Bandgap
- LaIrP: 0 eV
- LaZnPO: 1.5 eV